Measured properties

- Re (hexagonal, 293 K): elastic constant C11 (experimental) 644.5 GPa